Reported measurements

Ge (double donor, singly positively charged state, substitutional, for Se, 15 K) | measured | defect level below the conduction band 512 meV
ZnO (donor, hydrogen bound in oxygen vacancy, for H) | measured | defect level below the conduction band 47 meV
SiC (P63mc, 6H, donor, k1 site (C site), for N) | measured | defect level below the conduction band 137.6 meV
AlN (DX- state, for Si) | measured | defect level below the conduction band 140 meV
SiC (film, 3C, donor, carbon site, for N) | measured | defect level below the conduction band 54 meV